Measured properties

MnUO3.70 (cubic) was studied experimentally, and its unit cell equals a = 5.296 Å.

As measured, V6O13 (monoclinic) is found to have a unit cell of a = 10.06 Å, b = 3.711 Å, c = 11.963 Å.

As measured, Pb0.92La0.08Zr0.5684Ti0.4116O3 (ceramic, tetragonal perovskite) is found to have a unit cell of a = 4.076 Å, c = 4.088 Å.

Pt was studied experimentally, and its unit cell equals a = 3.916 Å.

BN (P63/mmc, hexagonal) was studied experimentally, and its unit cell equals a = 2.504 Å, c = 6.656 Å.

As measured, K2Mg(SO4)2(H2O)6 (picromerite) is found to have a unit cell of a = 9.06 Å, b = 12.26 Å, c = 6.11 Å.

As measured, Ti5P3 (P63/mcm, Mn5Si3 type) is found to have a unit cell of a = 7.238 Å.

NiFe0.25Al1.75O4 (Fd-3m, spinel) was studied experimentally, and its unit cell equals a = 8.081 Å.

CuDy3SiSe7 (hexagonal) was studied experimentally, and its unit cell equals c = 5.97 Å.

PdF2 (P42/mnm, powder, rutile) was studied experimentally, and its unit cell equals a = 4.956 Å, c = 3.389 Å.

Fe (Fm-3m, γ, fcc, 1663 K) was studied experimentally, and its unit cell equals a = 3.688 Å.

TmNi2Al3 (HoNi2.6Ga2.4 type) was studied experimentally, and its unit cell equals a = 9 Å, c = 4.037 Å.

As measured, KH2PO4 (KDP type, 298 K) is found to have a unit cell of a = 7.452 Å, c = 6.968 Å.

As measured, CaMnBe2Si5O13(OH)2(H2O)2 (chiavennite) is found to have a unit cell of a = 8.866 Å, b = 31.34 Å, c = 4.787 Å.

As measured, SiC (α, hexagonal) is found to have a unit cell of a = 3.082 Å, c = 5.039 Å.

As measured, LiFe6Ge5 (rhombohedral, hexagonal axes) is found to have a unit cell of a = 5.048 Å, c = 43.64 Å.

As measured, NdOBr (P4/nmm, PbFCl type) is found to have a unit cell of c = 7.597 Å.

As measured, TmGaFeO4 (R-3m, (1,1)-type) is found to have a unit cell of a = 3.466 Å, c = 25.07 Å.

Y7O6F9 (fluorite-derived ordered superstructure, long-period superstructure repeat, ideal composition of assigned stacking) was studied experimentally, and its unit cell equals c = 38.6 Å.

As measured, Ga2Lu (KHg2 type) is found to have a unit cell of b = 4.185 Å, c = 8.044 Å.

Nb5Si3 (P63/mcm, hexagonal, stabilized by carbon, nitrogen and boron) was studied experimentally, and its unit cell equals a = 7.521 Å, c = 5.238 Å.

As measured, Pb3(PO4)2 (room-temperature monoclinic, 297 K) is found to have a unit cell of a = 13.816 Å, b = 5.692 Å, c = 9.429 Å.

As measured, K2RbC60 (Fm-3m, fcc, cryolite structure) is found to have a unit cell of a = 14.299 Å.

Co(NH3)6(BF4)3 (J2_1 or related structure) was studied experimentally, and its unit cell equals a = 11.21 Å.

Cs4Mo6P10O38 was studied experimentally, and its unit cell equals a = 9.659 Å, b = 14.404 Å, c = 6.446 Å.

As measured, MnSe (cubic) is found to have a unit cell of a = 5.45 Å.

CoSe (P63/mmc, NiAs type) was studied experimentally, and its unit cell equals a = 3.63 Å, c = 5.3 Å.

As measured, AlPS4 (β, orthorhombic) is found to have a unit cell of b = 5.67 Å.

Na8Eu2(Si2S6)2 (monoclinic) was studied experimentally, and its unit cell equals a = 6.778 Å, b = 11.68 Å, c = 7.662 Å.

As measured, BN (F-43m, zincblende, 298 K) is found to have a unit cell of a = 3.62 Å.

As measured, Sb (R-3m, A7, 293 K) is found to have a unit cell of a = 4.299 Å, c = 11.251 Å.

KClO4 (F-43m, cubic KClO4 type, form stable above 295 C) was studied experimentally, and its unit cell equals a = 7.47 Å.